[measured] PdO2 (3d5/2, for Pd): core-level binding energy = 337.9 eV
[measured] Po (4p1/2, for Po): core-level binding energy = 851 eV
[measured] B (B 1s, B-B component, photon energy 285 eV, surface partly oxidized, for B): core-level binding energy = 188.11 eV
[measured] ThO2 (O 1s, average of database entries, for O): core-level binding energy = 530.3 eV
[measured] NiO (2p3/2, higher-energy component of double peak, C 1s at 284.6 eV, for Ni): core-level binding energy = 855.6 eV
[measured] SnO (3d5/2, for Sn): core-level binding energy = 486.5 eV
[measured] MgO (O 1s, for O): core-level binding energy = 531.2 eV
[measured] Ce (4s1/2, for Ce): core-level binding energy = 289 eV
[measured] FeS1.6Se0.4 (powder, 2p1/2, for Fe): core-level binding energy = 720.2 eV
[measured] Mg (2p, for Mg): core-level binding energy = 49.6 eV
[measured] WO3 (powder, 4f7/2, W6+ component, N,S co-doped, for W): core-level binding energy = 35.7 eV
[measured] ZrO2 (amorphous, film, 3d, for Zr): core-level binding energy = 182.4 eV
[measured] RbI (3d3/2, for Rb): core-level binding energy = 111.3 eV
[measured] Tb (4d3/2, for Tb): core-level binding energy = 150.5 eV
[measured] Ga2O3 (Ga 3d, for Ga): core-level binding energy = 20.2 eV
[measured] Au (4f7/2 line, calibration reference value, for Au): core-level binding energy = 84 eV
[measured] Ti2O3 (Ti 2p3/2, for Ti): core-level binding energy = 457.6 eV
[measured] Ba (3p1/2, for Ba): core-level binding energy = 1137 eV
[measured] Ru (3p3/2, for Ru): core-level binding energy = 461.5 eV
[measured] TiB2 (film, 1s, in sputter-profiled mixed-phase film, for B): core-level binding energy = 187.5 eV
[measured] CaO (1s, referenced to adventitious C 1s at 284.9 eV, for O): core-level binding energy = 529.8 eV
[measured] KF (1s, relative to vacuum level, for F): core-level binding energy = 687 eV
[measured] SiO2 (film, 2p, thin surface oxide on Si reacted with C2H2 at 950 C, for Si): core-level binding energy = 102.6 eV
[measured] SiC (P63mc, 4H, C 1s, wafer with native oxide, for C): core-level binding energy = 282 eV
[measured] LiCl (2p3/2, for Cl): core-level binding energy = 198.9 eV
[measured] KCl (3s, for K): core-level binding energy = 33.6 eV
[measured] LaBa0.5Sr0.25Ca0.25Co2O5 (A-site ordered double perovskite, tetragonal, O 1s, lattice oxygen, for O): core-level binding energy = 528.8 eV
[measured] FeGa2O4 (Ga 2p3/2, for Ga): core-level binding energy = 1117.2 eV
[measured] Fe2O3 (film, 2p3/2, approximate, surface oxide on iron and steel, for Fe): core-level binding energy = 710.8 eV
[measured] NiO (Ni 2p3/2, referenced to Au 4f 84.0 eV, for Ni): core-level binding energy = 854.5 eV
[measured] TiP (P63/mmc, TiAs type, 2p3/2, for P): core-level binding energy = 128.5 eV
[measured] K3Co(CN)6 (2s, for Co): core-level binding energy = 929 eV